Experimental results

composition, source, static permittivity
AgBr (low temperature), lab-measured, 10.6
Mg(NH4)2(SO4)2(H2O)6 (along a), lab-measured, 8.54
KVO3 (along c), lab-measured, 9.5
"NaBr (Fm-3m, NaCl structure, 200 K)", lab-measured, 6.11
"MnS (polycrystal, α, polished pressed powder)", lab-measured, 20
"NH4Cl (solid, long-wave electrical value)", lab-measured, 6.85
"BaTiO3 (tetragonal, unclamped, along a)", lab-measured, 2920
"Bi5Ti3FeO15 (film, at 1.0 MHz, before fatigue cycling)", lab-measured, 783
"BaTiO3 (ceramic, approximate value, pure ceramic, 298 K)", lab-measured, 1400
"Al23O27N5 (ceramic, AlON, at 35-45 GHz)", lab-measured, 9.19
"Al2O3 (ceramic, 99.5% pure, X-band)", lab-measured, 9.6
"BeO (ceramic, at 1 MHz, 99.6% purity)", lab-measured, 6.5
"C (Fd-3m, diamond, at 500 Hz, 293 K)", lab-measured, 5.7
RbI (300 K), lab-measured, 4.955
"AlN (P63mc, wurtzite, average)", lab-measured, 9.14
"KH2AsO4 (tetragonal (-42m), in the basal plane)", lab-measured, 54
"H2O (ice I, 249.75 K)", lab-measured, 97.5
"Dy2S3 (I-43d, γ, Th3P4-defect structure)", lab-measured, 17.1
"Ba3MgTa2O9 (ceramic, at 10 GHz)", lab-measured, 24
"C (Fd-3m, diamond, CVD and DC arc jet diamond)", lab-measured, 5.6
"Al0.91Sc0.09N (film, at about 2 GHz, c-axis textured film, along c)", lab-measured, 12.37
"K0.5Na0.5NbO3 (monoclinic, at 100 kHz, along [-3-2-3], 298 K)", lab-measured, 650
"Pb0.48Ca0.52Fe0.5Nb0.5O3 (ceramic, perovskite, microwave frequency, 2.2 mol% CeO2 added)", lab-measured, 94
"BaTiO3 (amorphous, film, film between Pt electrodes)", lab-measured, 30
"Li2B4O7 (constant stress, along c)", lab-measured, 10.1
Si (low-frequency), lab-measured, 11.7
"C (Fd-3m, diamond, low temperature)", lab-measured, 5.5
"BaHo0.5Ta0.5O3 (ceramic, microwave frequency)", lab-measured, 34
"Ba2NaNb5O15 (effective value for high-frequency thickness-mode transducer, along b)", lab-measured, 227
"Bi0.5Pb0.5Gd0.075Fe0.425Ti0.5O3 (ceramic, tetragonal perovskite, at 100 kHz, 298 K)", lab-measured, 196.01
"La3Ga5SiO14 (P321, langasite, average of several earlier measurements, along a)", lab-measured, 19.04
BaTiO3, lab-measured, 1100